{"formula": "BaSO4 (barite, isotropic polycrystalline average)", "source": "lab-measured", "shear modulus [GPa]": 22.3}
{"formula": "CaF2 (polycrystal, Hill average computed from single-crystal elastic constants, 298 K)", "source": "lab-measured", "shear modulus [GPa]": 42.7}